LiH (Fm-3m, rock-salt, 298 K) by measurement -> formation enthalpy -90.8 kJ/mol
Pb3(VO4)2 (298 K) by measurement -> formation enthalpy -2374 kJ/mol
CdO (monteponite) by measurement -> formation enthalpy -258.2 kJ/mol
Fe2SiO4 (298 K) by measurement -> formation enthalpy -1479.9 kJ/mol
Ca2Al2Si3O10(OH)2 (prehnite, 298 K) by measurement -> formation enthalpy -6202 kJ/mol
B13P2 (298 K) by measurement -> formation enthalpy -167 kJ/mol
CuFeS2 (I-42d, chalcopyrite, 298.15 K) by measurement -> formation enthalpy -194.9 kJ/mol
AmCl3 (298.15 K) by measurement -> formation enthalpy -977.8 kJ/mol
Mg(NO3)2(H2O)6 (298 K) by measurement -> formation enthalpy -2611 kJ/mol
Li2Se (298.15 K) by measurement -> formation enthalpy -425.9 kJ/mol
K2PtBr4 by measurement -> formation enthalpy -923.4 kJ/mol
Th(SO4)2(H2O)8 (298.15 K) by measurement -> formation enthalpy -4890 kJ/mol
Mg(OH)2 (trigonal, 298 K) by measurement -> formation enthalpy -924.7 kJ/mol
Ti3O5 (α, 298 K) by measurement -> formation enthalpy -2460.5 kJ/mol
Na3NpF8 (derived from reaction data, 298.15 K) by measurement -> formation enthalpy -3714 kJ/mol
NaPb by measurement -> formation enthalpy -48.6 kJ/mol
NiSb by measurement -> formation enthalpy -65.3 kJ/mol
MnSe (α, 298.15 K) by measurement -> formation enthalpy -171.5 kJ/mol
(NH4)3Sc(SO4)3 by measurement -> formation enthalpy -3639 kJ/mol
Fe2SiO4 (fayalite, 298 K) by measurement -> formation enthalpy -1479.4 kJ/mol
PtS2 (P-3m1, 298 K) by measurement -> formation enthalpy -110.4 kJ/mol
NiSO4 (orthorhombic, 298 K) by measurement -> formation enthalpy -873 kJ/mol
Sb4O6 (orthorhombic, 298 K) by measurement -> formation enthalpy -1403.2 kJ/mol
Ag8Tl2Te5 (298 K) by measurement -> formation enthalpy -253.3 kJ/mol
MgO (periclase, 298.15 K) by measurement -> formation enthalpy -601.24 kJ/mol
CdO (298 K) by measurement -> formation enthalpy -256.2 kJ/mol
UO3 (298 K) by measurement -> formation enthalpy -1226.5 kJ/mol
CrI3 (hexagonal, 298 K) by measurement -> formation enthalpy -205 kJ/mol
MoO2Cl2 (298 K) by measurement -> formation enthalpy -727 kJ/mol
Mg2SiO4 (γ, 298 K) by measurement -> formation enthalpy -2133 kJ/mol
Li2O (Fm-3m, antifluorite, 298 K) by measurement -> formation enthalpy -598.73 kJ/mol
LaTe (298 K) by measurement -> formation enthalpy -279.2 kJ/mol